Measured properties

formula	shear modulus (experimental) [GPa]
MgAl2O4 (Fd-3m, spinel, Hill average from single-crystal elastic constants, 298 K)	107
Ti (annealed, 298 K)	45
FeSiO3 (polycrystal, ferrosilite, polycrystalline average, 298 K)	52
Mg	16
BaF2 (polycrystal, cubic, isotropic average from single-crystal data, 293 K)	25
Y (298 K)	26
Fe (polycrystal, annealed, commercial purity)	82
Pt	63
Co	83
SiO2 (α-quartz, isotropic average, 298 K)	44
Th (cubic, 298 K)	27
SiO2 (beta quartz)	42
Au (Voigt average from single-crystal elastic constants)	31
Ag	26
BaSO4 (barite)	24
NbC0.964 (polycrystal, hot-pressed, adjusted to zero porosity, 298 K)	200
Li	4.2
Bi (rhombohedral)	13
Be	148
CdF2 (Fm-3m, fluorite, Hill average of single-crystal constants, 295 K)	33
Fe6N2 (ε)	78
Cd (torsion modulus, rod axis along given direction, along 30 deg from c)	18
Ge (Fd-3m, diamond, along [100], 298 K)	67
Ti (polycrystal, 293 K)	46
W (approximate)	150
Ni (polycrystal, hard, 293 K)	84
Pd (fcc)	44
CsI	7.2
Al2O3 (R-3c, corundum)	147
ZnO (ceramic, pore-free)	46
BP (F-43m)	136
Mg2SiO4 (γ (γ-spinel))	119